Reported measurements

compound, source, unit cell
"Rb (Im-3m, bcc, 197 K)", lab-measured, a = 5.62 Å
"CaSrV2O6(OH)2 (metadelrioite, triclinic)", lab-measured, "a = 7.343 Å, b = 8.382 Å, c = 5.117 Å"
"SiO2 (coesite, B2/b setting, unique axis c, gamma 120 deg)", lab-measured, "a = 7.17 Å, b = 7.17 Å, c = 12.38 Å"
"MnNb2O3.67 (powder, orthorhombic)", lab-measured, "a = 5.254 Å, b = 7.628 Å, c = 3.035 Å"
"UOCl2 (powder, PaOCl2 type, orthorhombic)", lab-measured, "a = 15.255 Å, b = 17.828 Å, c = 3.992 Å"
Rb6AlSb3 (monoclinic), lab-measured, "a = 10.624 Å, b = 6.26 Å, c = 12.377 Å"
PrAl12O18N (hexagonal), lab-measured, "a = 5.568 Å, c = 21.994 Å"
GeSnS3 (monoclinic), lab-measured, "a = 7.269 Å, b = 10.22 Å, c = 6.873 Å"
MgO (cubic), lab-measured, a = 4.22 Å
"Pd7P3 (hexagonal axes, sample from 736 C)", lab-measured, "a = 11.952 Å, c = 7.037 Å"
"PbTe (Fm-3m, halite, 300 K)", lab-measured, a = 6.452 Å
"Pb (fcc, probably low temperature)", lab-measured, a = 4.9 Å
NiP3 (NiP3 type), lab-measured, a = 7.823 Å
"SiO2 (β-cristobalite, cubic high-temperature phase)", lab-measured, a = 7.13 Å
BeNaPO4 (beryllonite), lab-measured, "a = 8.13 Å, b = 7.74 Å, c = 14.17 Å"
"ReSi2 (I4/mmm, MoSi2 type, 298 K)", lab-measured, "a = 3.131 Å, c = 7.676 Å"